The accepted value for the gap of NaIn₅S₈ is approximately 2.4 eV.

CrTa₃S₆ is a metallic conductor, and has no gap.